DyOCl (P4/nmm, PbFCl type) | experimental | unit cell a = 3.911 Å
Zr(HPO4)2(H2O)2 (γ-ZrP) | experimental | unit cell a = 5.376 Å, b = 6.636 Å, c = 24.56 Å
SmCoGa (TiNiSi type) | experimental | unit cell a = 7.253 Å, b = 4.493 Å, c = 6.868 Å
CdLiPO4 (olivine type, Pna21 setting) | experimental | unit cell a = 10.713 Å, b = 4.801 Å, c = 6.284 Å
FeSe (NiAs type) | experimental | unit cell a = 3.617 Å, c = 5.88 Å
TmFeO3 (orthorhombic) | experimental | unit cell a = 5.249 Å, b = 5.572 Å, c = 7.582 Å
CdGa2Te4 (thiogallate) | experimental | unit cell a = 6.093 Å, c = 11.81 Å
NiAsS (cubic) | experimental | unit cell a = 5.691 Å